When BaFe2Al2(PO4)3(OH)3 (P-1, at 589 nm, kulanite, greatest principal value) is measured, the refractive index is 1.723. When LiNbO3 (R3c, ilmenite, along c) is measured, the refractive index is 2.2. Researchers measured Ba2NaNb5O15 (Cmm2, at 457.9 nm, orthorhombic tungsten bronze, least principal value, 303 K) and found that its refractive index is 2.2931. Researchers measured Al2SiO5 (at 589 nm, kyanite, least principal value) and found that its refractive index is 1.717.